In the laboratory, Au0.49Zn0.51 (β', for Zn, 701 to 923 K) shows an activation energy of diffusion of 1.193 eV.

In the laboratory, (ZrO2)0.89(Y2O3)0.11 (cubic fluorite, activation enthalpy, yttria-stabilized zirconia, for Zr) shows an activation energy of diffusion of 4.2 eV.

According to lab measurements, Zr0.85Ca0.15O1.85 (for Ca) has an activation energy of diffusion of 4.36 eV.

In the laboratory, K0.61Na0.39AlSi3O8 (alkali feldspar, QFM oxygen buffer, for Sr, along perpendicular to [001]) shows an activation energy of diffusion of 4.6639 eV.

According to lab measurements, Fe (α, self-diffusion, average of experimental values, for Fe) has an activation energy of diffusion of 2.8 eV.

According to lab measurements, Si (interstitial oxygen, about 300 °C to melting point, for O) has an activation energy of diffusion of 2.44 eV.

According to lab measurements, AlSb (for Al, 843 to 893 K) has an activation energy of diffusion of 1.88 eV.

According to lab measurements, Fe (γ (fcc), for C) has an activation energy of diffusion of 1.4657 eV.

In the laboratory, Si (substitutional diffusion, intrinsic, for P) shows an activation energy of diffusion of 3.66 eV.

In the laboratory, Fe (α, bcc, for C, 223 to 473 K) shows an activation energy of diffusion of 0.83086 eV.

According to lab measurements, Pd (bulk self-diffusion, from surface step fluctuations, for Pd) has an activation energy of diffusion of 2.75 eV.

According to lab measurements, Fe (γ, dilute solution, for S, 1473 to 1623 K) has an activation energy of diffusion of 2.31 eV.

In the laboratory, Ge (substitutional diffusion, for Cu, 873 to 973 K) shows an activation energy of diffusion of 0.99 eV.

According to lab measurements, Si (for C, 1343 to 1673 K) has an activation energy of diffusion of 3.1 eV.

According to lab measurements, Ni (Fm-3m, fcc, self-diffusion, for Ni, 973 to 1373 K) has an activation energy of diffusion of 2.94 eV.

In the laboratory, GaSb (residual activity, for Ga, 953 to 973 K) shows an activation energy of diffusion of 3.15 eV.

According to lab measurements, TiH0.08 (α, for H, 443 to 703 K) has an activation energy of diffusion of 0.56 eV.

In the laboratory, Al (for Cu) shows an activation energy of diffusion of 1.5134 eV.

In the laboratory, Al (for Al) shows an activation energy of diffusion of 1.48 eV.

In the laboratory, Ge (for Be, 993 to 1193 K) shows an activation energy of diffusion of 2.5 eV.

According to lab measurements, Nb (bcc, interstitial solute, for H) has an activation energy of diffusion of 0.11 eV.

In the laboratory, Ni (fcc, for D, 220 to 1273 K) shows an activation energy of diffusion of 0.4 eV.

According to lab measurements, Ti (β, single-exponential fit, approximate, for Ti, 1173 to 1813 K) has an activation energy of diffusion of 1.5177 eV.

According to lab measurements, Ca5(PO4)3OH (ceramic, hydroxyapatite, water vapour pressure 30.7 kPa, for Ca, 1273 to 1673 K) has an activation energy of diffusion of 3.55 eV.